Experimental results

When Cu0.929Sn0.071 (film, electrodeposited, 12.5 wt% Sn, 50 or 100 g load) is measured, the Vickers hardness is 300 kgf/mm².